Values from experiment

Ni52.2Mn34.3In13.5 (Pm-3m, polycrystal, austenite, B2, as-quenched melt-spun ribbon, austenite phase) | experimental | Curie temperature 285 K
CeFe10V2 (I4/mmm, ThMn12 type) | experimental | Curie temperature 440 K
Fe3GeTe2 (without topological insulator layer) | experimental | Curie temperature 230 K
La4Ba2Cu2O10 (P4/mbm, 422 phase, tetragonal) | experimental | Curie temperature 5.2 K
La2CoMnO6 | experimental | Curie temperature 230 K
Fe1.3Sn (P63/mmc, Ni2In type) | experimental | Curie temperature 676 K
UGa2 (polycrystal, weak extra X-ray lines in sample) | experimental | Curie temperature 120 K
ErFe1.6Mn0.4 (Fd-3m, C15 (MgCu2 type)) | experimental | Curie temperature 444 K
Ni | experimental | Curie temperature 636 K
GaFeO3 (Pna21, orthorhombic) | experimental | Curie temperature 210 K
GdOs2 | experimental | Curie temperature 67 K
Y(Co0.87Al0.13)2 | experimental | Curie temperature 7 K